formula & method & formation enthalpy [kJ/mol] \\
\hline
NaClO3 (cubic, 298 K) & experiment & -357.7 \\
Na2SiO3 (298 K) & experiment & -1563.1 \\
FeAsO4(H2O)2 (scorodite, 298 K) & experiment & -1508.9 \\
Cs2U4O12 (α, 298.15 K) & experiment & -5571.8 \\